Reported measurements

Fe0.905Co0.095 (pressure derivative assumed 4) by measurement -> bulk modulus 171 GPa
N2 (P63/mmc, β, adiabatic, 50 K) by measurement -> bulk modulus 1.34 GPa
Co58Ta7B35 (amorphous) by measurement -> bulk modulus 215.7 GPa
CsN3 by measurement -> bulk modulus 18 GPa